Experimental results

- AlAs (300 K): unit cell (experimental) a = 5.66 Å
- PdSb3 (film, hexagonal, approximate composition): unit cell (experimental) a = 7.59 Å, c = 43.2 Å
- Nd1.2Ba1.8Cu3O7 (ceramic, Nd-123, oxygen-annealed, O content nominal): unit cell (experimental) a = 3.89 Å, b = 3.9 Å, c = 11.69 Å
- Bi2Sr2Ca2Cu3O10 (Bi-2223, pseudo-tetragonal cell, approximate; pseudo-tetragonal subcell): unit cell (experimental) a = 3.8 Å